{"formula": "ZnS (film, evaporated polycrystalline)", "source": "measured", "refractive index": 2.3}
{"formula": "Au (at 2000 nm)", "source": "measured", "refractive index": 0.85}
{"formula": "TiO2 (at 589 nm, brookite, single value)", "source": "measured", "refractive index": 2.6}
{"formula": "Dy2O3 (film, at 550 nm)", "source": "measured", "refractive index": 1.91}
{"formula": "PbF2 (at 9000 nm, cubic)", "source": "measured", "refractive index": 1.655}
{"formula": "PbF2 (at 300 nm)", "source": "measured", "refractive index": 1.9366}
{"formula": "Ca5Si6O16(OH)2(H2O)5 (at 589 nm, clinotobermorite, least principal value)", "source": "measured", "refractive index": 1.575}
{"formula": "Ba2TiSi2O8 (at 589 nm, fresnoite, tetragonal, in the basal plane)", "source": "measured", "refractive index": 1.775}
{"formula": "Na21MgCl3(SO4)10 (at 589 nm, d'ansite)", "source": "measured", "refractive index": 1.489}
{"formula": "CaB2O4(H2O)2 (P21/c, at 589 nm, uralborite, greatest principal value)", "source": "measured", "refractive index": 1.615}
{"formula": "CaNdAl3O7 (at 589 nm, melilite, along c)", "source": "measured", "refractive index": 1.753}
{"formula": "ZnS (at 780 nm)", "source": "measured", "refractive index": 2.317}